Reported measurements

In the laboratory, Ca3Mg(SiO4)2 (merwinite, 673 K) shows a volume thermal expansion coefficient of 38 10⁻⁶/K.
In the laboratory, Al (900 K) shows a volume thermal expansion coefficient of 99 10⁻⁶/K.
According to lab measurements, RbBr (194 to 273 K) has a volume thermal expansion coefficient of 104 10⁻⁶/K.
According to lab measurements, AlI3 (at about 0.9 of melting temperature) has a volume thermal expansion coefficient of 220 10⁻⁶/K.
In the laboratory, Al4.48Si1.52O9.76 (Pbam, mullite, 573 to 1173 K) shows a volume thermal expansion coefficient of 16.7 10⁻⁶/K.
In the laboratory, ZrW2O8 (cubic, from lattice parameter, 102 K) shows a volume thermal expansion coefficient of -30.42 10⁻⁶/K.
In the laboratory, Co (three times linear coefficient) shows a volume thermal expansion coefficient of 37 10⁻⁶/K.
According to lab measurements, ZnS (sphalerite, 293 to 673 K) has a volume thermal expansion coefficient of 23.7 10⁻⁶/K.